Values from experiment

According to lab measurements, AgCl (cation Frenkel defect formation enthalpy, for Ag) has a Frenkel pair formation energy of 1.45 eV.

In the laboratory, ZnO (for Zn, 1173 to 1298 K) shows a Frenkel pair formation energy of 2.78 eV.

According to lab measurements, SrF2 (Fm-3m, fluorite, for F) has a Frenkel pair formation energy of 2.21 eV.

According to lab measurements, AgBr (formation enthalpy, for Ag) has a Frenkel pair formation energy of 1.163 eV.

In the laboratory, AgBr (cation Frenkel enthalpy, low-temperature linear Arrhenius region, for Ag) shows a Frenkel pair formation energy of 1.13 eV.

In the laboratory, UO2 (for O) shows a Frenkel pair formation energy of 3 eV.

According to lab measurements, NaNO3 (for Na, 393 to 573 K) has a Frenkel pair formation energy of 2.46 eV.

According to lab measurements, BaF2 (anion Frenkel pair, for F) has a Frenkel pair formation energy of 1.81 eV.